| compound | refractive index, lab-measured |
|---|---|
| BaB2O4 (at 946 nm, in the basal plane) | 1.7 |
| K2ZrSi3O9 (P63/m, at 589 nm, wadeite, in the basal plane) | 1.6 |
| NaBi(MoO4)2 (I41/a, at 706.5 nm, scheelite type, along c) | 2.2 |
| Pb2O(CrO4) (C2/m, at 589 nm, phoenicochroite, middle principal value) | 2.4 |
| CaWO4 (I41/a, at 589 nm, scheelite, in the basal plane) | 1.9 |
| Na2H2P2O7(H2O)6 (at 535 nm, greatest principal value) | 1.5 |
| CsCr(SO4)2(H2O)12 (at 486.1 nm, alum) | 1.5 |
| CsCr(SO4)2(H2O)12 (at 589 nm, alum, relative to air, 279 to 285 K) | 1.5 |
| (PbMg0.3333Nb0.6667O3)0.62(PbTiO3)0.38 (at 633 nm, tetragonal, along c, 353 K) | 2.6 |
| CaWO4 (I41/a, at 589 nm, scheelite) | 1.9 |
| KH2AsO4 (approximate, in the basal plane) | 1.6 |
| CuCl2(H2O)2 (at 589 nm, middle principal value, 298 K) | 1.7 |